{"formula": "CsNiCr(CN)6 (dehydrated, ferromagnet)", "source": "measured", "Curie temperature [K]": 75}
{"formula": "ZrZn2 (Fd-3m, C15 cubic Laves)", "source": "measured", "Curie temperature [K]": 28.5}
{"formula": "Nd1.143Fe4B4 (approximate)", "source": "measured", "Curie temperature [K]": 7}
{"formula": "YFe2", "source": "measured", "Curie temperature [K]": 535}
{"formula": "CsFeF3 (6H)", "source": "measured", "Curie temperature [K]": 62}
{"formula": "UCoGe", "source": "measured", "Curie temperature [K]": 2.8}
{"formula": "MnTa3S6 (approximate)", "source": "measured", "Curie temperature [K]": 80}
{"formula": "Ho (P63/mmc, α, c.p.h., ferromagnetic-antiferromagnetic transition)", "source": "measured", "Curie temperature [K]": 20}
{"formula": "Gd5Si2.06Ge1.94", "source": "measured", "Curie temperature [K]": 306}
{"formula": "Fe3O4 (spinel)", "source": "measured", "Curie temperature [K]": 860}
{"formula": "Eu3SiO5", "source": "measured", "Curie temperature [K]": 9}
{"formula": "MnFe0.82Co0.13P0.51Si0.45B0.04 (from heating curve in 1 T, first-order transition)", "source": "measured", "Curie temperature [K]": 272}